| Compound | Eg (eV) |
|---|---|
| Cu2CdSiS4 | 2.45 |
| KGaSnS4 | 2.1 |
| RuS2 | 1.3 |
| As4S4 | 2.5 |